Values from experiment

compound, source, bond length [Å]
"Co2N (oP6, for Co-N)", lab-measured, 1.9
"Ca(NH2BH3)2(NH3) (P21/c, monoclinic, shorter of two Ca-N bonds to amidoborane, for Ca-N)", lab-measured, 2.4